Reported measurements

By experiment, one obtains for Y0.6Pr0.4Ba2Cu3O7 (oxygen content 7-delta) a superconducting temperature of 45.3 K.
Measurements on Re3Si5Y2 (tP40 (Fe3Sc2Si5 type)) yield a superconducting temperature of 1.76 K.
By experiment, one obtains for SmFeAsO0.89F0.11 a superconducting temperature of 55 K.
By experiment, one obtains for La1.85Sr0.15Cu0.95Ni0.05O4 (resistive midpoint, nominal oxygen content) a superconducting temperature of 4.2 K.
By experiment, one obtains for Cu1.2Mo6Se8 (Chevrel phase, rhombohedral) a superconducting temperature of 5.9 K.
Measurements on HgBa2Ca2Cu3O8 (Hg1223, underdoped) yield a superconducting temperature of 115 K.
By experiment, one obtains for Nb3Ge (Pm-3n, A15, midpoint, unirradiated, as-deposited) a superconducting temperature of 20.3 K.
Measurements on NbN (Fm-3m, NaCl type, bulk) yield a superconducting temperature of 16.5 K.
By experiment, one obtains for La (approximate) a superconducting temperature of 4.8 K.
Measurements on PdH0.81 (Fm-3m, NaCl type, features of a transition only, not clear-cut) yield a superconducting temperature of 2.5 K.
By experiment, one obtains for NbN (Fm-3m, film, B1, CVD film on carbon fibre) a superconducting temperature of 16.4 K.
Measurements on Ti50Be40Zr10 (amorphous) yield a superconducting temperature of 0.3 K.